Values from experiment

When Be3Sc2Si6O18 (P6/mcc, bazzite, octahedral metal site, natural crystal, for Sc-O) is measured, the bond length is 2.1 Å. Researchers measured Na1.72Al10.66Li0.30O17 (R-3m, beta″ alumina, mean, octahedral Al(4) site, for Al-O) and found that its bond length is 1.9 Å. Researchers measured Gd2Cl3 (shared edge of Gd octahedra in chain, for Gd-Gd) and found that its bond length is 3.4 Å. When TiOF2 (O and F randomly distributed, for Ti-O) is measured, the bond length is 1.9 Å. When La0.67Ba0.22Sr0.11Mn0.7Fe0.3O3 (Pnma, powder, orthorhombic perovskite, shortest of three distances, mixed Mn/Fe site, for Mn-O, 298 K) is measured, the bond length is 1.8 Å. When Sr3(BO3)2 (average over the Sr coordination shell, for Sr-O) is measured, the bond length is 2.6 Å. When KC24 (for C-C) is measured, the bond length is 1.4 Å. Researchers measured Nb3In (Pm-3n, A15, for Nb-Nb) and found that its bond length is 2.7 Å. When CuF2 (monoclinic distorted rutile, four short equatorial bonds, for Cu-F) is measured, the bond length is 1.9 Å. When CrO3 (shorter of the listed distances for this pair, for Cr-O) is measured, the bond length is 1.6 Å. When AgTlSe2 (film, hP24, for Ag-Se) is measured, the bond length is 2.7 Å. When PbWO4 (I41/a, scheelite, mean distance in tetrahedron, for W-O) is measured, the bond length is 1.8 Å.